Experiments find that MgF2 has a density of 3.15 g/cm³.

Experiments find that Zn3(AsO4)2(H2O)8 (koettigite, monoclinic, 288 K) has a density of 3.309 g/cm³.

Experiment gives Fe0.502Co0.476V0.022 (2V-49Co-Fe wt%) a density of 8.15 g/cm³.

Experiment gives NaCl (Fm-3m, halite, calculated from lattice parameter) a density of 2.17 g/cm³.